{"formula": "Fe (spin-up electrons)", "source": "lab-measured", "electron mean free path [nm]": 1.5}
{"formula": "Co (majority-spin (spin-up) electrons)", "source": "lab-measured", "electron mean free path [nm]": 5.5}
{"formula": "Cu (298 K)", "source": "lab-measured", "electron mean free path [nm]": 40}
{"formula": "CoSi2 (film, ballistic hot electrons about 0.7 eV above Fermi level, 77 K)", "source": "lab-measured", "electron mean free path [nm]": 35}
{"formula": "Cu", "source": "lab-measured", "electron mean free path [nm]": 53}
{"formula": "Ni (film)", "source": "lab-measured", "electron mean free path [nm]": 20.2}